Measured properties

La2Sb (I4/mmm, 298 K) was studied experimentally, and its density equals 6.87 g/cm³.